formula	bond length (measured) [Å]
ZrTe3 (P21/m, ZrSe3 type, variant B, chalcogen-chalcogen pair, for Te-Te)	2.761
Ta3Sb (Pm-3n, A15, for Ta-Ta)	2.63
Mg(PO2Cl2)2(POCl3)2 (P-1, P(2)-Cl(4), POCl3 group, for P-Cl)	1.944
Bi2MoO6 (koechlinite, shortest of several Bi-O distances, for Bi-O)	2.25
CaAl2Si2O8 (anorthite, mean of tetrahedron, site m000, for Si-O)	1.615
FeSi (P213, shortest of seven Fe-Si bonds (1 at this distance), for Fe-Si)	2.29
Ce(CrO4)2(H2O)2 (O bound to Ce, one of three distances, for Cr-O)	1.665
PtC (Fm-3m, rock-salt, for Pt-C)	2.407
Nb (Im-3m, bcc, for Nb-Nb, 298 K)	2.858
BaMnF5(H2O) (mean terminal Mn-F; bridging bonds longer, for Mn-F)	1.854
AlMg3Pt2 (Fd-3m, ordered NiTi2 type, for Pt-Al)	2.599
Ca2Mn(PO4)2(H2O)2 (P-1, fairfieldite, shortest of three Mn-O distances, for Mn-O)	2.142
NaH2AsO4(H2O) (deuterated, As-OD bond, for As-O)	1.731
ScB2 (P6/mmm, AlB2 type, shortest metal-boron distance, from lattice constants, for Sc-B)	2.529
RbBr (Pm-3m, CsCl type, grown from aqueous solution on oriented silver foil, for Rb-Br)	3.53
Fe2TiO5 (Cmcm, pseudobrookite, M2 site, shortest distance, for Fe-O)	1.827
YBa2Cu3O7.3 (P4/mmm, ceramic, tetragonal, Y-O(2), fully occupied O site, for Y-O, 298 K)	2.41
Fe3O4 (Fd-3m, magnetite, inverse spinel, tetrahedral Fe3+ site, for Fe-O)	1.888
Ba2YCu3O6.8 (Ba-O(1), for Ba-O, 298 K)	2.747
KNiF3 (perovskite, for K-F)	2.83
ZrSiO4 (high-pressure phase, for Si-O)	1.65
GaAs (four-coordinate Ga, for Ga-As)	2.45
NaBr (Fm-3m, rocksalt, for Na-Br)	2.968
CuI (4-coordinated, for Cu-I)	2.63
W (Pm-3n, β, A15, for W-W, 293 K)	2.524
BN (P63/mmc, hexagonal, for B-N, in the basal plane)	1.44
VSe2O6 (bridging O, for Se-O)	1.8
RbMnCl3(H2O)2 (β, water H2O(1), first H, for O-H)	0.92
Ca0.875Y0.125S1.0625 (Fm-3m, powder, NaCl type, mean cation-S distance, cation vacancies, prepared at 1200 C, for (Ca,Y)-S)	2.834
Ga0.49In0.51P (film, ordered, grown at 600 C, for Ga-P)	2.368
Pb (Fm-3m, fcc, for Pb-Pb, 298 K)	3.5
NiTe (P63/mmc, NiAs type, for Ni-Te)	2.65